- Zr (β, high-energy term of two-exponential fit, for U, 1223 to 1773 K): activation energy of diffusion (experimental) 243 kJ/mol
- UO2 (for Xe, 1223 to 1973 K): activation energy of diffusion (experimental) 376.44 kJ/mol
- In (for In, along c, 320 to 420 K): activation energy of diffusion (experimental) 78.2 kJ/mol
- Au (polycrystal, for Cu, 973 to 1179 K): activation energy of diffusion (experimental) 170.2 kJ/mol
- InSb (for Ag, 700 to 800 K): activation energy of diffusion (experimental) 24.2 kJ/mol
- Cu3Sn (for Cu): activation energy of diffusion (experimental) 78.8 kJ/mol
- Cu0.69Zn0.31 (α, for Cu, 850 to 1178 K): activation energy of diffusion (experimental) 175.4 kJ/mol
- Cu2O (for Zn, 873 to 1173 K): activation energy of diffusion (experimental) 37.7 kJ/mol
- SiO2 (amorphous, fused silica, molecular water permeation, for H2O, 573 to 1373 K): activation energy of diffusion (experimental) 70 kJ/mol
- Mg (self-diffusion, for Mg): activation energy of diffusion (experimental) 135 kJ/mol
- Cu (for Cu): activation energy of diffusion (experimental) 210 kJ/mol
- Zr (β, low-energy term of two-exponential fit, for Mo, 1173 to 1873 K): activation energy of diffusion (experimental) 147 kJ/mol
- Ta (for Nb, 1194 to 2757 K): activation energy of diffusion (experimental) 413.2 kJ/mol
- W (Im-3m, bcc, for W): activation energy of diffusion (experimental) 641 kJ/mol
- NaCl (intrinsic, for Na): activation energy of diffusion (experimental) 174 kJ/mol
- KBr (dilute limit, for Tl, 793 to 973 K): activation energy of diffusion (experimental) 99.5 kJ/mol
- Cr (for S, 1423 to 1523 K): activation energy of diffusion (experimental) 273.8 kJ/mol
- Zr (P63/mmc, α (hcp), for N): activation energy of diffusion (experimental) 238.6 kJ/mol
- Fe (Im-3m, α (bcc), for Ni, 973 to 1173 K): activation energy of diffusion (experimental) 258 kJ/mol
- Cu (for Cd, 998 to 1223 K): activation energy of diffusion (experimental) 191 kJ/mol
- Co (chemical diffusion, 0-5 at% W, for W, 1373 to 1573 K): activation energy of diffusion (experimental) 238.4 kJ/mol
- Zr (α, for Cr, along c, 1023 to 1121 K): activation energy of diffusion (experimental) 162.7 kJ/mol
- Ti (alpha, for O, 923 to 1148 K): activation energy of diffusion (experimental) 197 kJ/mol
- Al0.527Ni0.473 (polycrystal, for Co, 1323 to 1623 K): activation energy of diffusion (experimental) 237 kJ/mol